Reported measurements

composition, source, refractive index
"PbMoO4 (at 589 nm, wulfenite, in the basal plane)", experimental, 2.402
"CaMg(UO2)(CO3)3(H2O)12 (P21/m, at 589 nm, swartzite, least principal value)", experimental, 1.465
"HgTe (zincblende, 300 K)", experimental, 3.9
"FeO(OH) (at 589 nm, γ, lepidocrocite, single mean value for anisotropic crystal)", experimental, 2.2